Laboratory data

[measured] Yb2O3 (at 589 nm, B-type): refractive index = 2